When Xe (fcc, for Xe-Xe) is measured, the bond length is 4.33 Å. Researchers measured CaS (from lattice constant, for Ca-S) and found that its bond length is 2.85 Å. When RbTiOPO4 (mean of six bonds, Ti2 octahedron, for Ti-O) is measured, the bond length is 1.978 Å. Researchers measured Ca2Mg5Si8O22(OH)2 (tremolite, mean of six, M2 site, for Mg-O) and found that its bond length is 2.077 Å. Researchers measured Na2CrOH(CrO4)2 (P21/m, shortest in octahedral Cr(III) site, for Cr-O) and found that its bond length is 1.979 Å. Researchers measured Mg2Si2O6 (P21/c, primitive clinopyroxene (clinoenstatite), mean of 6, M1 site, for Mg-O) and found that its bond length is 2.067 Å. Researchers measured RbBr (for Rb-Br) and found that its bond length is 3.44 Å. Researchers measured Te (metallic Te (chains), for Te-Te) and found that its bond length is 2.835 Å.